Reported measurements

compound, source, longitudinal speed of sound [km/s]
"Pb5(GeO4)(VO4)2 (along c, 293 K)", measured, 3.427
LiNbO3 (along 36-degree rotated Y), measured, 7.3
InSb (293 K), measured, 3.59
"K (quasi-isotropic, 298 K)", measured, 2.275
Sm, measured, 2.89
"Mg0.7Fe0.3SiO3 (polycrystal, orthopyroxene)", measured, 7.7
"C (diamond, along [110], 293 K)", measured, 18.3
"MgAl2O4 (spinel, isotropic polycrystalline average)", measured, 9.93
NiO (298 K), measured, 6.58
"YB61.75 (Fm-3c, at 60 MHz, along [111])", measured, 11.8
"GaP (F-43m, zincblende, along [100])", measured, 5.83
"MgAl2O4 (spinel, zero-pressure intercept of fit to high-pressure data, 298 K)", measured, 9.785
Be, measured, 13.2
"Bi12SiO20 (along [100], 298 K)", measured, 3.83
"AlN (P63mc, wurtzite, derived from elastic constants, along [100])", measured, 11.27
"SiC (ceramic, SiC-B grade, density 3.23 g/cm3)", measured, 12.18